Measured properties

Mn0.375Fe0.15Al0.475 (Pm-3m, kappa phase (CsCl type)) by measurement -> Curie temperature 87 °C
MnFe1.75Cr0.25O4 (spinel) by measurement -> Curie temperature 247 °C
Ni0.973Co0.027Mn0.02Fe1.9O4 (polycrystal) by measurement -> Curie temperature 585 °C
Fe0.512Ni0.488 (50 wt% Ni, soft magnetic alloy) by measurement -> Curie temperature 500 °C
Mg0.5Zn0.5Fe2O4 (Fd-3m, ceramic, spinel, commercial ferrite, approximate composition) by measurement -> Curie temperature 120 °C
Fe63Ge37 (P63/mmc, beta (B8_1)) by measurement -> Curie temperature 230 °C
CaFe4O7 (ceramic, 0.8 mol% Y2O3 added) by measurement -> Curie temperature 108 °C
Fe0.978Ru0.022 by measurement -> Curie temperature 733 °C